Measurements on Sr2FeReO6 (powder, doublet component, 46% of spectrum, for Fe, 490 K) yield a quadrupole splitting of 0.52 mm/s.

By experiment, one obtains for FeNb0.6W0.4O4 (Fe2+ doublet, for Fe, 77 K) a quadrupole splitting of 2.61 mm/s.

By experiment, one obtains for Ca2AlFeO5 (powder, brownmillerite, magnetic site 2 (smaller field), for Fe, 298 K) a quadrupole splitting of 0.73 mm/s.

By experiment, one obtains for TmFe4B (2c site, for Fe, 77 K) a quadrupole splitting of 0.55 mm/s.

Measurements on BaFe10.5Mn1.5O19 (powder, hexaferrite, 4f1 site, magnetic sextet, for Fe, 300 K) yield a quadrupole splitting of 0.17 mm/s.

Measurements on CaZrTi1.2Fe0.4Nb0.4O7 (C2/c, zirconolite-2M, five-coordinate Fe site (C2), for Fe) yield a quadrupole splitting of 2.35 mm/s.

By experiment, one obtains for AuSe (powder, β, Au(III) site, alternative nested doublet fit, minor α-AuSe and Au impurity, for Au) a quadrupole splitting of 2.92 mm/s.

Measurements on LaFePO (P4/nmm, tetragonal, for Fe, 4.2 K) yield a quadrupole splitting of 0.19 mm/s.